Reported measurements

[measured] MoO3 (approximate): melting point = 795 °C
[measured] Gd2O3: melting point = 2390 °C
[measured] K3PO4: melting point = 1640 °C
[measured] ZrBr4 (under pressure, sublimes at 1 atm): melting point = 450 °C
[measured] PbS: melting point = 1108 °C
[measured] Ca(NO3)2(H2O)4 (II): melting point = 42.6 °C
[measured] CsI (Tl-doped): melting point = 620 °C
[measured] HfC: melting point = 3820 °C